Reported measurements

- Y(Mn0.7Fe0.3)12 (I4/mmm, 8f site, for Fe, 78 K): hyperfine field (experimental) 58 kOe
- FeS (powder, troilite, in Vengerovo H5 chondrite, for Fe, 295 K): hyperfine field (experimental) 311.7 kOe
- FeCo (Pm-3m, powder, ordered CsCl type, dilute 119Sn impurity (1 at.% Sn) at Co site; field sign negative, for Sn, 0 K): hyperfine field (experimental) 268 kOe
- FeOOH (γ (lepidocrocite), for Fe, 4.2 K): hyperfine field (experimental) 460 kOe